- ZnS (F-43m, zincblende): electronic permittivity (measured) 5.13
- SiC (hexagonal (α), 300 K): electronic permittivity (measured) 6.7
- SiC: electronic permittivity (measured) 6.6
- ZnSe (cubic): electronic permittivity (measured) 5.4